PbTi0.25Mn0.25Ta0.5O3 (approximate, practically constant over range, 4 to 200 K) | measured | static permittivity 90
SbSI (small AC field, along a, 298 K) | measured | static permittivity 25
NdGaO3 (at 10 GHz, 300 K) | measured | static permittivity 22.8
BeO (typical at microwave frequencies) | measured | static permittivity 6.6
Bi2Se3 (Sb2Te3 type, from two-oscillator fit, in the basal plane, 298 K) | measured | static permittivity 100
Nd2MgTiO6 (ceramic, microwave frequency) | measured | static permittivity 26
DyTi0.5W0.5O4 (I41/a, ceramic, scheelite, at microwave frequency) | measured | static permittivity 19.8
SiO2 (amorphous, fused quartz, very long waves) | measured | static permittivity 3.8
MnSe (α) | measured | static permittivity 22.6
Sr(Al0.5Nb0.5)O3 (cubic perovskite, approximate) | measured | static permittivity 18
NiO (298 K) | measured | static permittivity 13
BaTiO3 (ceramic, poled, along poling axis) | measured | static permittivity 1260